KBr (298 K) was studied experimentally, and its standard entropy equals 95.6 J/(mol K).
Ni6P5 (298 K) was studied experimentally, and its standard entropy equals 276.1 J/(mol K).
As measured, Ce2S3 (I-43d, D7_3 type, cubic, 298 K) is found to have a standard entropy of 180.3 J/(mol K).
As measured, ZnBr2(H2O)2 is found to have a standard entropy of 198.74 J/(mol K).
RbI (298 K) was studied experimentally, and its standard entropy equals 118 J/(mol K).
As measured, CaH2 (298 K) is found to have a standard entropy of 40 J/(mol K).
As measured, ZnSe (from fit to measured heat capacities, 298 K) is found to have a standard entropy of 72.12 J/(mol K).
As measured, GeP (298 K) is found to have a standard entropy of 61.1 J/(mol K).
As measured, CaSi (orthorhombic, 298 K) is found to have a standard entropy of 45.2 J/(mol K).
Sn (298 K) was studied experimentally, and its standard entropy equals 51 J/(mol K).
As measured, CaHPO4 (triclinic) is found to have a standard entropy of 111 J/(mol K).
As measured, Fe3C (298 K) is found to have a standard entropy of 105.01 J/(mol K).
BaSO4 (298 K) was studied experimentally, and its standard entropy equals 132.1 J/(mol K).
Hg2F2 (298 K) was studied experimentally, and its standard entropy equals 161 J/(mol K).
InCl was studied experimentally, and its standard entropy equals 96 J/(mol K).
As measured, HgS (298 K) is found to have a standard entropy of 82 J/(mol K).
CaCrO4 (I41/amd, 298.15 K) was studied experimentally, and its standard entropy equals 134 J/(mol K).
WSi2 (tetragonal, 298 K) was studied experimentally, and its standard entropy equals 64 J/(mol K).
CrI2 (298 K) was studied experimentally, and its standard entropy equals 154.4 J/(mol K).
As measured, Cs (bcc, 298 K) is found to have a standard entropy of 84.3 J/(mol K).
Cr (298 K) was studied experimentally, and its standard entropy equals 23.64 J/(mol K).
As measured, K4Fe(CN)6(H2O)3 (298 K) is found to have a standard entropy of 593.7 J/(mol K).
As measured, KCl (Fm-3m, cubic) is found to have a standard entropy of 82.55 J/(mol K).
As measured, Ga (Cmce, A11, 298 K) is found to have a standard entropy of 41.09 J/(mol K).